{"formula": "UN1.466 (β-U2N3, 298.15 K)", "source": "experimental", "formation enthalpy [kJ/mol]": -362.2}
{"formula": "Nd2S3 (298.15 K)", "source": "experimental", "formation enthalpy [kJ/mol]": -1188}